Laboratory data

By experiment, one obtains for RbO2 (I4/mmm, CaC2 type) a unit cell of c = 7.03 Å.

Measurements on Np (β (A25), phase stable 278 to 540 C) yield a unit cell of a = 4.897 Å, c = 3.388 Å.

Measurements on Ti5Al2Nb (T, ordered tetragonal) yield a unit cell of a = 6.5 Å, c = 6.6 Å.

Measurements on Sb2S3 yield a unit cell of a = 11.2 Å, b = 11.28 Å, c = 3.86 Å.

Measurements on H3NBH3 (orthorhombic (low-temperature), 200 K) yield a unit cell of c = 5.023 Å.

Measurements on WRh (P63/mmc, ε, hcp A3 Mg-type) yield a unit cell of a = 2.708 Å, c = 4.328 Å.

By experiment, one obtains for Tl2Ba2CuO6 (Bi2201 type) a unit cell of c = 23.17 Å.

By experiment, one obtains for SnS (Fm-3m, film, rock-salt, minority phase in film heated at 150 C, mixed with orthorhombic SnS) a unit cell of a = 5.801 Å.

By experiment, one obtains for K2NaMnF6 (I4/mmm, tetragonal distorted elpasolite) a unit cell of a = 5.778 Å, c = 8.577 Å.

Measurements on NaAlP2O7 (NaFeP2O7 (II) type) yield a unit cell of a = 7.201 Å, b = 7.7 Å, c = 9.317 Å.

Measurements on BaAl2(PO4)2(OH)2 (jagowerite) yield a unit cell of a = 6.049 Å, b = 6.964 Å, c = 4.971 Å.

Measurements on YbAl3 (Pm-3m, Cu3Au type) yield a unit cell of a = 4.202 Å.

Measurements on Ca9H2Si6O18(OH)8(H2O)6 (jennite) yield a unit cell of a = 10.56 Å, b = 7.25 Å.

By experiment, one obtains for Se (hexagonal (A8)) a unit cell of a = 4.33 Å.

Measurements on Bi12SiO20 yield a unit cell of a = 10.103 Å.

By experiment, one obtains for AgGaGe5Se12 (orthorhombic) a unit cell of c = 7.144 Å.

By experiment, one obtains for LiV2O5 (powder, γ) a unit cell of a = 9.69 Å, b = 3.6 Å, c = 10.67 Å.

Measurements on MoO3 (molybdite, orthorhombic) yield a unit cell of a = 3.962 Å, b = 13.858 Å, c = 3.697 Å.

By experiment, one obtains for MnDy3AlS7 (P63) a unit cell of a = 9.61 Å, c = 6.12 Å.

By experiment, one obtains for CrF3 (R-3c, VF3 type) a unit cell of a = 4.989 Å, c = 13.219 Å.

By experiment, one obtains for Mn(UO2)2(PO4)2(H2O)8 (powder, lehnerite, monoclinic) a unit cell of a = 7.04 Å, b = 17.16 Å, c = 6.95 Å.

By experiment, one obtains for RhCr3 (Pm-3n, β A15, annealed at 1200 °C) a unit cell of a = 4.656 Å.

Measurements on Mg(NH3)6(BF4)2 (Fm-3m, K2PtCl6 type) yield a unit cell of a = 11.34 Å.

Measurements on Cr2MgO4 (Fd-3m, spinel structure) yield a unit cell of a = 8.31 Å.

Measurements on CaKFe4As4 (P4/mmm, 1144 type, tetragonal) yield a unit cell of a = 3.866 Å, c = 12.817 Å.

Measurements on Ca2BaFe2TiO8 (orthorhombic vacancy-ordered perovskite) yield a unit cell of a = 5.504 Å, b = 11.385 Å, c = 5.597 Å.

By experiment, one obtains for Mn5C2 (monoclinic) a unit cell of a = 11.66 Å, b = 4.573 Å, c = 5.086 Å.

Measurements on NbN0.98 (P63/mmc, δ', NiAs type, metastable phase) yield a unit cell of a = 2.968 Å, c = 5.549 Å.

By experiment, one obtains for Ca6(Al12Si18O60)(H2O)36 (cowlesite, natural, Goble, Oregon) a unit cell of a = 11.27 Å, b = 15.25 Å, c = 12.61 Å.

Measurements on Pb0.78Sn0.22Te (cubic, 295 K) yield a unit cell of a = 6.431 Å.

Measurements on CoSbS (pararammelsbergite type, 298 K) yield a unit cell of c = 11.664 Å.

Measurements on Mo0.475Pd0.525 (Pd-based solid solution) yield a unit cell of a = 3.903 Å.